Values from experiment

In the laboratory, ZrO2 (monoclinic, along c, 300 to 537 K) shows a linear thermal expansion coefficient of 14 10⁻⁶/K.
According to lab measurements, SiC (ceramic, direct-sintered, 3.15 g/cm3, 293 to 1273 K) has a linear thermal expansion coefficient of 4.4 10⁻⁶/K.
In the laboratory, Si (598 K) shows a linear thermal expansion coefficient of 3.8 10⁻⁶/K.
According to lab measurements, MgO (powder, fine-grained sample, 533 K) has a linear thermal expansion coefficient of 15 10⁻⁶/K.